Reported measurements

AlP (indirect, 298 K) by measurement -> band gap 2.4 eV
AgInSe2 (I-42d, chalcopyrite, direct) by measurement -> band gap 1.24 eV
CsSnCl3 by measurement -> band gap 2.8 eV
ZrS3 (P21/m, ZrSe3 type, indirect, thermomodulation spectroscopy) by measurement -> band gap 2.1 eV
Na4SnSe4 (tetragonal) by measurement -> band gap 2.17 eV
Sb2Te3 (rhombohedral, indirect, 298 K) by measurement -> band gap 0.28 eV
PbSe (direct, at L point, 77 K) by measurement -> band gap 0.17 eV
SnSe by measurement -> band gap 1.0 eV
Ne (solid) by measurement -> band gap 21.3 eV
AgGaTe2 (I-42d, chalcopyrite, direct, 298 K) by measurement -> band gap 1.32 eV
ZnO (probably optical gap) by measurement -> band gap 3.2 eV
GaAs (F-43m, zincblende, direct, 300 K) by measurement -> band gap 1.43 eV
ZnS (P63mc, 2H) by measurement -> band gap 3.89 eV
Si (amorphous, film, hydrogenated (a-Si:H)) by measurement -> band gap 1.7 eV
CoSb3 (skutterudite, approximate) by measurement -> band gap 0.2 eV
ZnSe (F-43m, zincblende, direct, 300 K) by measurement -> band gap 2.68 eV